Experimental results

[experimental] Si (double donor, 0/+, isolated tetrahedral, 1s(A1) ground state, for Te): defect level below the conduction band = 198.8 meV
[experimental] GaAs (donor, Ga site, for Si): defect level below the conduction band = 5.85 meV
[experimental] ZnO (donor, for H): defect level below the conduction band = 46.1 meV
[experimental] SiC (6H, donor, quasicubic (k) site, thermal ionization, for N): defect level below the conduction band = 142.4 meV
[experimental] Ga2O3 (C2/m, film, β, donor, donor density 6.5e16 cm-3, MBE film, for Ge): defect level below the conduction band = 28 meV
[experimental] Ge (Au- acceptor, for Au, 20 to 300 K): defect level below the conduction band = 200 meV
[experimental] GaAs (shallow donor, 1S-2P energy plus calculated 2P binding, for Se): defect level below the conduction band = 5.789 meV
[experimental] GaP (donor, interstitial site B, for Li): defect level below the conduction band = 88.3 meV
[experimental] Ge (substitutional donor, for Bi): defect level below the conduction band = 12.68 meV
[experimental] Ge (for Li): defect level below the conduction band = 9.9 meV
[experimental] GaP (donor, Ga site, optical ionization, for Si): defect level below the conduction band = 88.4 meV
[experimental] Si (donor, for P): defect level below the conduction band = 45.8 meV
[experimental] Ge (double donor, neutral state D0 (0/+), substitutional, for Se): defect level below the conduction band = 268 meV
[experimental] Al0.15Ga0.85As (film, deeper oxygen-related electron trap, acceptor-like, apparent emission activation energy, for O): defect level below the conduction band = 500 meV
[experimental] GaN (donor, approximate, Si-doped samples, for Si): defect level below the conduction band = 20 meV
[experimental] Ge (shallow single donor, for O-Li complex, 6 K): defect level below the conduction band = 10.47 meV
[experimental] GaN (donor, from two-electron satellite separation, assignment to Si by energy, for Si, 15 K): defect level below the conduction band = 28.8 meV
[experimental] InP (donor, In site, for Si): defect level below the conduction band = 7 meV
[experimental] CdTe (donor, Te site, for Cl): defect level below the conduction band = 14.48 meV
[experimental] SiC (P63mc, 4H, donor, cubic site, N_D 1.5e17 cm-3, for N): defect level below the conduction band = 109 meV
[experimental] Ge (donor, substitutional, at liquid-helium temperature, for Sb): defect level below the conduction band = 10.2 meV
[experimental] GaN (film, donor, Ga site, for Si): defect level below the conduction band = 30.18 meV
[experimental] Ge (donor, substitutional, for As): defect level below the conduction band = 14.2 meV
[experimental] AlN (donor, for Si): defect level below the conduction band = 250 meV